- CeInCu2 (for Ce): ordered moment (experimental) 0.1 μB
- TbCrO3 (Pnma, for Cr, 4.2 K): ordered moment (experimental) 2.85 μB
- Nd3Ni10Co3B2 (Nd a site, for Nd, 1.5 K): ordered moment (experimental) 2 μB
- DyBa2Fe3O8 (P4/mmm, for Fe, 10 K): ordered moment (experimental) 3.8 μB
- Er (P63/mmc, hcp, basal-plane component of conical structure, for Er, in the basal plane, 4.2 K): ordered moment (experimental) 4.7 μB
- KMnF4 (powder, for Mn, 1.6 K): ordered moment (experimental) 3.06 μB
- TbSb (rock salt, for Tb): ordered moment (experimental) 8.2 μB
- Dy3Al5O12 (Ia-3d, for Dy, 1.3 K): ordered moment (experimental) 9 μB
- Fe2.25Mn0.75Si (A and C sites, approximate, for Fe): ordered moment (experimental) 0.4 μB
- UGeTe (for U, along c, 4 K): ordered moment (experimental) 1.5 μB
- Ni0.85Mn0.15 (in 20 kOe field, for Ni, 298 K): ordered moment (experimental) 0.281 μB
- NdBa2Cu2NbO8 (powder, approximate, for Cu): ordered moment (experimental) 0.5 μB
- NiMn (P4/mmm, L1_0, for Mn): ordered moment (experimental) 3.8 μB
- Mn3.4Ge (I4/mmm, tetragonal Al3Ti type, first Mn sublattice, for Mn): ordered moment (experimental) 1.9 μB
- Lu2Fe14B (16k1 site, for Fe, 77 K): ordered moment (experimental) 2.8 μB
- YMnO3 (P63cm, hexagonal P6_3cm, approximate value, below Neel temperature, for Mn): ordered moment (experimental) 3 μB